Researchers measured BaTiO3 (ceramic, poled at 600 V/cm from 123 C, mean value) and found that its static permittivity is 1200.

Researchers measured LaGaO3 (ceramic, microwave frequency) and found that its static permittivity is 27.

Researchers measured BiNbO4 (ceramic, sintered at 920 C with ZnO-B2O3 aid, microwave frequency) and found that its static permittivity is 41.

Researchers measured C (Fd-3m, diamond, 45 MHz to 20 GHz) and found that its static permittivity is 5.7.

When ZrO2 (film, typical of thicker ALD films) is measured, the static permittivity is 20.

Researchers measured Ca0.7Nd0.3Ti0.7Al0.3O3 (Pnma, ceramic, orthorhombic perovskite, at microwave frequency) and found that its static permittivity is 44.

When Al2O3 (film, ALD film) is measured, the static permittivity is 8.2.

Researchers measured BaTiO3 (at 1 kHz) and found that its static permittivity is 2080.

When SnTe (from infrared data, 298 K) is measured, the static permittivity is 1770.

Researchers measured Ag3SbS3 (pyrargyrite, constant stress, along c) and found that its static permittivity is 25.

When NiSnO3 (ceramic, at 1 MHz, high dielectric loss, 293 K) is measured, the static permittivity is 10.

When LiNbO3 (unclamped, along c) is measured, the static permittivity is 29.

When Na0.02Ca0.98Al1.98Si2.02O8 (plagioclase, radio frequency, natural sample) is measured, the static permittivity is 7.1.

When NaCl (rock salt) is measured, the static permittivity is 5.8.

When GaAs (300 K) is measured, the static permittivity is 13.

Researchers measured LaSrAlTiO6 (ceramic, microwave) and found that its static permittivity is 35.

Researchers measured LiTaO3 (at 10 kHz, sample with Curie point 618 C, 523 K) and found that its static permittivity is 70.

When PbNb2O6 (ceramic, poled, K3 along poling axis, along c, 298 K) is measured, the static permittivity is 280.

Researchers measured InP (cubic -43m, unclamped (constant stress)) and found that its static permittivity is 12.

Researchers measured Sr0.50Ba0.50Nb2O6 (tungsten bronze, at 15 MHz, along c, 298 K) and found that its static permittivity is 450.

Researchers measured NH4H2PO4 (constant strain, along c) and found that its static permittivity is 14.

Researchers measured Cr2O3 (at 1 kHz, along a, 298.65 K) and found that its static permittivity is 13.

When As2S3 (amorphous, bulk glass, quasi-static, 298 K) is measured, the static permittivity is 7.9.

When Al2O3 (ceramic, alumina, microwave substrate) is measured, the static permittivity is 9.7.

Researchers measured Al2O3 (ceramic, at 1 MHz, 99.9% pure, 298 K) and found that its static permittivity is 10.

When NH4H2PO4 (at 100 kHz to 35 GHz, in the basal plane, 294.5 K) is measured, the static permittivity is 57.

Researchers measured Pb(Mg0.3333Nb0.6667)0.72Ti0.28O3 (perpendicular to [001] poling axis, constant stress, multidomain, in the basal plane, 298 K) and found that its static permittivity is 1670.

When CaWO4 (ceramic, microwave frequency, sintered 1150 C) is measured, the static permittivity is 10.

When Ca0.75La0.25Ti0.75Al0.25O3 (ceramic, at microwave frequency) is measured, the static permittivity is 47.

When LiNbO3 (unclamped, congruent, undoped, along a, 298 K) is measured, the static permittivity is 87.

Researchers measured CaF2 (Fm-3m, fluorite, radio frequency) and found that its static permittivity is 6.8.

Researchers measured BaTiO3 (film, flash evaporated, 15% loss at 1 kHz) and found that its static permittivity is 420.